Measured properties

BN (hexagonal (h-BN), in the basal plane) | measured | refractive index 2.1
KNO3 (Pnma, at 589 nm, orthorhombic, greatest principal value) | measured | refractive index 1.5042
Y2O3 (film, at 550 nm, deposited on substrate at 250 C) | measured | refractive index 1.87
InPS4 (at 577 nm, in the basal plane) | measured | refractive index 2.3784
Na0.8Ca0.2Al1.2Si2.8O8 (at 589 nm, oligoclase, greatest principal value) | measured | refractive index 1.547
Mn4AsSi3O12(OH) (P21/c, tiragalloite, white light, middle principal value) | measured | refractive index 1.751
La2O3 (at 525 nm, approximate, for 500-550 nm) | measured | refractive index 1.88
SiO2 (amorphous, film, CVD from SiH4+O2 at 450 C, contains H) | measured | refractive index 1.44
Mn7(AsO4)2(OH)8 (P21/c, at 589 nm, allactite, middle principal value) | measured | refractive index 1.7788
ZnSe (film, at 600 nm, sputtered, 37 nm thick) | measured | refractive index 2.723
NH4ClO4 (at 589 nm, orthorhombic, greatest principal value) | measured | refractive index 1.4868
ZrSiO4 (average index) | measured | refractive index 1.94
Mg0.06Fe1.94SiO4 (Pnma, at 589 nm, olivine, natural mineral, minor Mn and Ca, least principal value) | measured | refractive index 1.827
Li2B4O7 (at 632.82 nm, along c, 298 K) | measured | refractive index 1.552
CaCO3 (R-3c, at 589 nm, calcite, along extraordinary) | measured | refractive index 1.486
HgO (at 589 nm, montroydite, middle principal value) | measured | refractive index 2.5